formula, source, heat of fusion [kJ/mol]
CsI, experimental, 26
KHF2 (cubic), experimental, 6.61
Na2CO3 (1124 K), experimental, 29.71
Ge, experimental, 37.6
CsNbCl6, experimental, 21.5
KHSO4, experimental, 16.6
MgBr2, experimental, 37
NaCl, experimental, 28.86
HF (solid), experimental, 3.929
KF, experimental, 28
CeBr3, experimental, 51.9
SO3 (β), experimental, 10.3
"KAlSi3O8 (sanidine, metastable congruent melting)", experimental, 56
ZnBr2 (I41/acd), experimental, 15.6
GaBr3, experimental, 11.72
Zr, experimental, 18.84